When Al(OH)3 (gibbsite) is measured, the monoclinic angle β is 94 °.
When Ba3Ce2(CO3)5F2 (cebaite-(Ce), monoclinic) is measured, the monoclinic angle β is 94.613 °.
Researchers measured Na2B4O7(H2O)10 (borax, monoclinic) and found that its monoclinic angle β is 106.68 °.
Researchers measured FeAsS (arsenopyrite type, 298 K) and found that its monoclinic angle β is 113.2 °.
When Ca0.18Mg0.78Fe1.04Si2O6 (low pigeonite, 297 K) is measured, the monoclinic angle β is 108.59 °.
When Rb0.33MoO3 (monoclinic red bronze) is measured, the monoclinic angle β is 93.8 °.
Researchers measured BCl2N3 and found that its monoclinic angle β is 99.74 °.
When MgP4O11 (monoclinic P21/c polymorph) is measured, the monoclinic angle β is 110.89 °.
When V2O3 (monoclinic, antiferromagnetic insulating phase) is measured, the monoclinic angle β is 96.75 °.
When MgCO3(H2O)3 (nesquehonite) is measured, the monoclinic angle β is 90.8 °.
When Ag3Bi7S12 (benjaminite) is measured, the monoclinic angle β is 103.14 °.
When K3Y(SO4)3 (powder, structure type 2, monoclinic) is measured, the monoclinic angle β is 110.83 °.
Researchers measured Mo8P5 and found that its monoclinic angle β is 109.59 °.
Researchers measured Pb3Fe2Te2O12 (monoclinic) and found that its monoclinic angle β is 111.34 °.
Researchers measured CuU3O10 (monoclinic) and found that its monoclinic angle β is 91 °.
Researchers measured Li2FeSiO4 (P2_1/n) and found that its monoclinic angle β is 99.23 °.
Researchers measured Er2(OH)5NO3(H2O)1.5 (powder, monoclinic, approximate value) and found that its monoclinic angle β is 92.5 °.
When MgWO4 (MgWO4 type) is measured, the monoclinic angle β is 89.7 °.
When Fe2Al4O2(SiO4)2(OH)4 (chloritoid 2M2) is measured, the monoclinic angle β is 101.8 °.
When Ag2Pb22Sb20S53 (tubulite, monoclinic) is measured, the monoclinic angle β is 93.2 °.
When K0.54Sn3.54Bi11.46Se21 (monoclinic) is measured, the monoclinic angle β is 112.06 °.
When Li3NbSe3 is measured, the monoclinic angle β is 98.1 °.
Researchers measured K2Ga2P8O24 (Ga2K2P8O24 type) and found that its monoclinic angle β is 101.04 °.
Researchers measured Cu0.26V2O5 (β') and found that its monoclinic angle β is 107.25 °.
Researchers measured KLu(WO4)2 (monoclinic I2/c) and found that its monoclinic angle β is 94.2 °.
When Hg4GeS6 (low-temperature, monoclinic) is measured, the monoclinic angle β is 109.48 °.
Researchers measured PbSeO3 (molybdomenite) and found that its monoclinic angle β is 106.4 °.
When Pu4O4S3 (monoclinic) is measured, the monoclinic angle β is 118 °.
When Li3VF6 (β (β-Li3VF6 type)) is measured, the monoclinic angle β is 95.84 °.
Researchers measured (NH4)2S2O8 and found that its monoclinic angle β is 95.12 °.
Researchers measured CaAl2Si7O18(H2O)7 (stilbite) and found that its monoclinic angle β is 129.16 °.
Researchers measured Ca3SiO5 (alite M1) and found that its monoclinic angle β is 116.03 °.